Experimental results

composition, source, core-level binding energy [eV]
"Al2O3 (film, 1s, fitted subpeak in mixed tribofilm, for O)", lab-measured, 531.2
"C3N4 (powder, graphitic, 1s, N-(C)3 nitrogen, for N)", lab-measured, 400.21